Laboratory data

Experiment gives CaCO3 (aragonite, bulk density of the sample used for sound velocity) a density of 2.92 g/cm³.

Experiments find that Lu0.7Y0.3AlO3 (Ce-doped) has a density of 7.1 g/cm³.

Experiment gives CoSO4 (given as relative density, 298 K) a density of 3.71 g/cm³.

Experiments find that EuS (Fm-3m, cubic) has a density of 5.75 g/cm³.

Experiment gives K2MnCl4(H2O)2 (tetragonal) a density of 2.221 g/cm³.

Experiment gives PbCO3 (Pnma, cerussite, specific gravity relative to water at 4 C) a density of 6.55 g/cm³.

Experiment gives Mn0.54Ti0.41O (Fm-3m, NaCl type, pycnometric, includes lattice vacancies) a density of 4.91 g/cm³.

Experiment gives Mg2SiO4 (forsterite, 298 K) a density of 3.214 g/cm³.

Experiments find that YBa2Cu3O6.2 has a density of 6.171 g/cm³.

Experiments find that AgGaGeS4 (Fdd2, X-ray density) has a density of 3.97 g/cm³.

Experiment gives Ta2O5 (orthorhombic, theoretical density) a density of 8.02 g/cm³.

Experiment gives Ca5(SiO4)2CO3 (spurrite) a density of 3.01 g/cm³.

Experiments find that Th(PO3)4 (289.6 K) has a density of 4.08 g/cm³.

Experiments find that NaHCO3(H3BO3)(H2O)2 (C2, qilianshanite, calculated from X-ray cell) has a density of 1.639 g/cm³.

Experiments find that ThC (Fm-3m, NaCl type) has a density of 10.67 g/cm³.

Experiment gives Ni(NH3)6I2 (298 K) a density of 2.101 g/cm³.